composition & method & electron mobility [cm²/(V s)] \\
\hline
InN (P63mc, wurtzite) & experiment & 4000 \\
SiC (P63mc, 4H, along c) & experiment & 650 \\
In2O3 (film, hydrogen-doped (IO:H), Hall) & experiment & 140 \\
InP (purest available material, drift, 300 K) & experiment & 5900 \\
SiC (F-43m, film, 1.8e+16 carriers per cm³, 3C, undoped n-type CVD epilayer on Si(100), Hall, 298 K) & experiment & 744 \\
HgTe (film, 9e+16 carriers per cm³, epitaxial, photolytic growth at 240 C, Hall, 77 K) & experiment & 55000 \\
Cd2SnO4 (amorphous, film, 2.9e+20 carriers per cm³, pulsed laser deposited in nitrogen at 500 °C) & experiment & 44.7 \\
Ge (near-intrinsic impurity level, 300 K) & experiment & 3900 \\
Bi2Te3 (298 K) & experiment & 420 \\
AlSb (4.7e+16 carriers per cm³, n-type, Te-doped, Hall, 77 K) & experiment & 700 \\
Bi2Te3 (rhombohedral, 300 K) & experiment & 1250 \\
CuBr (approximate) & experiment & 30 \\
SiC (hexagonal polytype, listed as wurtzite, 300 K) & experiment & 400 \\
Ge (298 K) & experiment & 4500 \\
Al0.04Ga0.96As (film, 4e+15 carriers per cm³, n-type, OMVPE epitaxial layer, Hall, 300 K) & experiment & 5200 \\
InP (7.9e+18 carriers per cm³, n-type, Ge-doped, 297 K) & experiment & 820 \\
Si (film, P-doped epitaxial layer, Hall, 298 K) & experiment & 953 \\
Cd2SnO4 (Fd-3m, film, 5.6e+20 carriers per cm³, spinel, polycrystalline, pulsed laser deposited at 550 C in O2, Hall, 298 K) & experiment & 34.9 \\
Ga0.12In0.88P0.75As0.25 (film, epitaxial layer on InP, 300 K) & experiment & 4030 \\
SiC & experiment & 650 \\
In0.53Ga0.47As (300 K) & experiment & 11000 \\
SiC (F-43m, film, 3e+16 carriers per cm³, 3C, undoped n-type epilayer on Si(100), Hall, 298 K) & experiment & 770 \\
InP (n-type, Si-implanted layer, 2.5e16 cm-3 Si, annealed, strongly compensated by Fe, lowest-Fe ingot, Hall, 300 K) & experiment & 2300 \\
CdSnAs2 (I-42d, 5.5e+17 carriers per cm³, chalcopyrite, 298 K) & experiment & 12000 \\